Laboratory data

By experiment, one obtains for NaVO3 (monoclinic, 298 K) a formation enthalpy of -1145 kJ/mol.

Measurements on Mg(AlH4)2 yield a formation enthalpy of -96.6 kJ/mol.

By experiment, one obtains for PbCl2(NH3) a formation enthalpy of -460 kJ/mol.

Measurements on Gd2O3 (from heat of combustion of Gd metal, per Gd atom) yield a formation enthalpy of -1816 kJ/mol.